Laboratory data

## Na (ideal, residual resistivity subtracted, 250 K)
Measured results
resistivity: 3.821 μΩ cm

## Cu (given as conductivity, 298 K)
Measured results
resistivity: 1.7 μΩ cm

## Cu0.905Pd0.095 (polycrystal, 273 K)
Measured results
resistivity: 9.48 μΩ cm

## Zn (573.2 K)
Measured results
resistivity: 13.3 μΩ cm

## Au (bulk)
Measured results
resistivity: 2 μΩ cm

## Al (commercial purity, grade L1)
Measured results
resistivity: 2.83 μΩ cm

## Ga (conductivity, high purity, 300 K)
Measured results
resistivity: 15.2 μΩ cm

## W0.97Re0.03 (polycrystal, 0.5 mm wire, 2273 K)
Measured results
resistivity: 69 μΩ cm

## Ti (hcp)
Measured results
resistivity: 43.1 μΩ cm

## W (773 K)
Measured results
resistivity: 18.2 μΩ cm

## Fe0.0105Ni0.9895 (300 K)
Measured results
resistivity: 8.12 μΩ cm

## Dy (293 K)
Measured results
resistivity: 91 μΩ cm

## Ni0.698Co0.150Fe0.152 (composition converted from weight percent)
Measured results
resistivity: 14.13 μΩ cm

## NbC (approximate, 1473 K)
Measured results
resistivity: 115 μΩ cm

## ZrC (ceramic, sintered body, 293 K)
Measured results
resistivity: 64 μΩ cm

## Sn (in the basal plane, 298 K)
Measured results
resistivity: 9.9 μΩ cm